Experimental results

According to lab measurements, GaAs (at 248 nm) has a refractive index of 2.3.

According to lab measurements, Pb2CO3Cl2 (at 589 nm, phosgenite, anisotropic crystal) has a refractive index of 2.1.

According to lab measurements, Zn (at 1650 nm, along c) has a refractive index of 1.9.

According to lab measurements, Fe3(PO4)2(OH)2(H2O)6 (at 589 nm, ferrostrunzite, least principal value) has a refractive index of 1.6.